Reported measurements

## Si (double acceptor, Zn 2-/1-, thermal ionization, for Zn)
Experimental results
defect level below the conduction band: 0.51 eV

## Si (donor, cluster of interstitial Mn, for Mn4 cluster)
Experimental results
defect level below the conduction band: 0.28 eV

## SiC (P63mc, film, 4H, Ti on hexagonal site, n-type epilayer, for Ti)
Experimental results
defect level below the conduction band: 0.13 eV

## GaAs (E(0.23) trap, apparent activation energy, suggested identity, for Ga vacancy-As vacancy pair)
Experimental results
defect level below the conduction band: 0.23 eV